In the laboratory, Mg (P63/mmc, at 9000 nm, hcp) shows a reflectance of 93 %.